{"formula": "BaSO4 (before heating, for Ba-O)", "source": "measured", "bond length [Å]": 2.941}
{"formula": "Eu2SiO4 (β-Ca2SiO4 type, mean over 10-coordinated Eu site, for Eu-O)", "source": "measured", "bond length [Å]": 2.86}
{"formula": "RuSb2 (Pnnm, marcasite/loellingite type, four of the six cation-anion bonds, for Ru-Sb, 298 K)", "source": "measured", "bond length [Å]": 2.648}
{"formula": "CsReCl4 (metal-metal bond in Re3 cluster, for Re-Re)", "source": "measured", "bond length [Å]": 2.48}
{"formula": "Pb2Sr2YCu3O8 (Cmmm, powder, for Y-O)", "source": "measured", "bond length [Å]": 2.3989}
{"formula": "Ba10(ReO5)6(OH)2 (basal bond of square pyramid, for Re-O)", "source": "measured", "bond length [Å]": 1.8}
{"formula": "Mg0.4Fe0.5Ca0.1SiO3 (mean Si-O distance in the silicate tetrahedra, for Si-O)", "source": "measured", "bond length [Å]": 1.632}
{"formula": "Mo65Ge35 (amorphous, from Mo edge, for Mo-Ge, 298 K)", "source": "measured", "bond length [Å]": 2.63}
{"formula": "Tb2(Pt(CN)4)3(H2O)21 (intra-chain Pt-Pt stacking distance, for Pt-Pt)", "source": "measured", "bond length [Å]": 3.181}
{"formula": "CsAl(SO4)2(H2O)12 (water-sulfate bond with O...O 2.77 A, for O-H)", "source": "measured", "bond length [Å]": 0.96}
{"formula": "SiC (P63mc, 2H wurtzite, three basal bonds, corrected value, for Si-C)", "source": "measured", "bond length [Å]": 1.885}
{"formula": "Cu3PS2.36Se1.64 (Cu2 to mixed chalcogen site 3, shorter bond, for Cu-(S,Se))", "source": "measured", "bond length [Å]": 2.345}
{"formula": "CsI3 (shorter bond of asymmetric triiodide, for I-I, 113 K)", "source": "measured", "bond length [Å]": 2.842}
{"formula": "Na3ZrF7 (I4/mmm, α-Na3UF7 type, for Na-F)", "source": "measured", "bond length [Å]": 2.28}
{"formula": "TcBr3 (for Tc-Br)", "source": "measured", "bond length [Å]": 2.489}
{"formula": "Rb (Im-3m, bcc, for Rb-Rb, 298 K)", "source": "measured", "bond length [Å]": 4.9}
{"formula": "Li (hexagonal, to closest atom in basal plane, for Li-Li)", "source": "measured", "bond length [Å]": 3.11}
{"formula": "MnF2 (P42/mnm, rutile structure, four bonds to shared edges, for Mn-F)", "source": "measured", "bond length [Å]": 2.132}
{"formula": "Cs3Nb2Br9 (Cs3Cr2Cl9 type, metal-metal distance within Nb2X9 dimer, for Nb-Nb)", "source": "measured", "bond length [Å]": 2.77}
{"formula": "Mg2Ge (Fm-3m, fluorite type, for Mg-Ge)", "source": "measured", "bond length [Å]": 2.76}
{"formula": "Np (Im-3m, γ, for Np-Np, 873 K)", "source": "measured", "bond length [Å]": 3.05}
{"formula": "CuSO4(H2O)5 (water-sulfate bond with O...O 2.83 A, for O-H)", "source": "measured", "bond length [Å]": 0.94}
{"formula": "HgF2 (Fm-3m, fluorite, for Hg-F)", "source": "measured", "bond length [Å]": 2.398}
{"formula": "W0.64N (P63, film, δ_H^III, for W-N)", "source": "measured", "bond length [Å]": 2.14}
{"formula": "CuI (for Cu-I)", "source": "measured", "bond length [Å]": 2.635}
{"formula": "Na4SnS4 (P-421c, tetragonal, for Sn-S)", "source": "measured", "bond length [Å]": 2.39}
{"formula": "Co81.5B18.5 (amorphous, for Co-Co)", "source": "measured", "bond length [Å]": 2.5}
{"formula": "Na6Si12O27 (mean over octahedral Si site, for Si-O, 298 K)", "source": "measured", "bond length [Å]": 1.781}
{"formula": "SmBi (Fm-3m, NaCl type (B1), for Sm-Bi)", "source": "measured", "bond length [Å]": 3.18}
{"formula": "Fe2SiO4 (Pnma, α (olivine), average silicon-oxygen distance, for Si-O)", "source": "measured", "bond length [Å]": 1.636}
{"formula": "Sb2Se3 (shortest bond at fivefold Sb(II) site, for Sb-Se)", "source": "measured", "bond length [Å]": 2.58}
{"formula": "NbSe2 (CdX2 type (layered), for Nb-Se)", "source": "measured", "bond length [Å]": 2.59}